formula & method & elastic constant C44 [GPa] \\
\hline
Ge (cubic) & experiment & 68 \\
TeO2 (tetragonal 422) & experiment & 26 \\
In (adiabatic, 298 K) & experiment & 6.5 \\
SiO2 (α-cristobalite, 298 K) & experiment & 67 \\
KBr (adiabatic) & experiment & 5.1 \\
Mg2SiO4 (orthorhombic) & experiment & 65 \\
MgF2 (298 K) & experiment & 55 \\
Li (78 K) & experiment & 11 \\
Hf (P63/mmc, hcp, contains 4.1 mass% Zr, 173 K) & experiment & 58 \\
Pb0.05Sn0.95Te (Fm-3m, NaCl structure, 298 K) & experiment & 14 \\
K (Im-3m, bcc, 295 K) & experiment & 1.9 \\
In (I4/mmm, tetragonal, In type) & experiment & 6.5 \\
Bi (trigonal, adiabatic, 298 K) & experiment & 11 \\
Cu0.9829Ge0.0171 & experiment & 75 \\
KH2PO4 (tetragonal) & experiment & 13 \\
Al (Fm-3m, fcc, 298 K) & experiment & 28 \\